Rh (from non-linear high-temperature specific heat) by measurement -> vacancy formation energy 1.9 eV
Tl4Cl6 (cation vacancy, half the defect pair formation enthalpy, for Tl) by measurement -> vacancy formation energy 0.35 eV